formula & method & Curie temperature [K] \\
\hline
LiHoF4 (I41/a, scheelite) & experiment & 1.53 \\
Co2CrAl (Heusler) & experiment & 334 \\
HoRh4B4 (magnetic ordering temperature from susceptibility cusp, zero pressure) & experiment & 6.75 \\
Ba2MnReO6 (perovskite) & experiment & 110 \\
U3As4 (I-43d, Th3P4 structure) & experiment & 198 \\
(La0.5Nd0.5)0.667Ca0.333MnO3 (approximate, ferromagnetic regions coexisting with charge-ordered phase) & experiment & 200 \\
Sm3Fe26.7V2.3H4.8 (C2/m, powder) & experiment & 522 \\
ErOs2 & experiment & 3 \\